Measured properties

Task: give the experimental result for Fe (average value).
Answer: resistivity 10 μΩ cm

Q: What resistivity has been measured for Co (293 K)?
A: 6.64 μΩ cm.

Q: What resistivity has been measured for Au4Al (P4132, cubic)?
A: 37.5 μΩ cm.

Task: give the experimental result for V (ideal, residual resistivity subtracted, 273 K).
Answer: resistivity 18.3 μΩ cm

Q: What resistivity has been measured for Mg (hexagonal, in the basal plane, 298 K)?
A: 4.5 μΩ cm.

Task: give the experimental result for Au (Fm-3m, fcc, ideal resistivity, impurity part subtracted, 273.15 K).
Answer: resistivity 2.04 μΩ cm

Q: What resistivity has been measured for Mn (polycrystal, 600 K)?
A: 151 μΩ cm.

Q: What resistivity has been measured for ZrBe13 (cubic)?
A: 16.1 μΩ cm.

Q: What resistivity has been measured for Fe0.65Ni0.35 (Invar, 36% Ni taken as weight percent)?
A: 90 μΩ cm.

Task: give the experimental result for Tl (polycrystal, hexagonal, 100 K).
Answer: resistivity 5 μΩ cm

Task: give the experimental result for Ni (commercial purity).
Answer: resistivity 10 μΩ cm

Q: What resistivity has been measured for Pr (electrical conductivity, 298 K)?
A: 66.7 μΩ cm.